Measured properties

CuO (tenorite, 299 K) | experimental | density 6.5 g/cm³
NiTe2 (P-3m1, melonite, calculated from cell) | experimental | density 7.7 g/cm³
Sr2UO5 (P21/c, 294.65 K) | experimental | density 6.1 g/cm³
Pb0.88La0.12Zr0.4Ti0.6O3 (ceramic) | experimental | density 7.7 g/cm³
Sr2GeS4 (monoclinic, calculated from X-ray cell) | experimental | density 3.6 g/cm³
CaSiO3 (β (wollastonite)) | experimental | density 2.9 g/cm³
Ni (near STP) | experimental | density 8.9 g/cm³
Cd (P63/mmc, hcp (A3), 294 K) | experimental | density 8.6 g/cm³
CuAl6(PO4)4(OH)8(H2O)4 (P-1, turquoise) | experimental | density 2.8 g/cm³
Mg2(UO2)(CO3)3(H2O)18 (bayleyite) | experimental | density 2 g/cm³
(NH4)2S2O3 (298 K) | experimental | density 1.7 g/cm³
AlSb | experimental | density 4.2 g/cm³
Al2O3 (sapphire, true density) | experimental | density 4 g/cm³
Ag2Se (P212121, naumannite, calculated from X-ray cell) | experimental | density 8.2 g/cm³
PuF4 (monoclinic) | experimental | density 7 g/cm³
KSH | experimental | density 1.7 g/cm³